Reported measurements

Ru (P63/mmc, hcp, 300 K) | measured | thermal conductivity 117 W/(m K)
Be (298 K) | measured | thermal conductivity 188.4 W/(m K)
Zn (polycrystal, redistilled, cast, 291 K) | measured | thermal conductivity 112.7 W/(m K)
Cu0.805Zn0.195 (polycrystal, α (fcc), nominal composition, converted from wt% Zn) | measured | thermal conductivity 142 W/(m K)
TiC (film, 298 K) | measured | thermal conductivity 34 W/(m K)
HfPtSn (F-43m, half-Heusler, 298 K) | measured | thermal conductivity 14.9 W/(m K)
Al2O3 (ceramic, purity above 99.9%) | measured | thermal conductivity 38.9 W/(m K)
Cu3AsSe4 (sphalerite) | measured | thermal conductivity 1.9 W/(m K)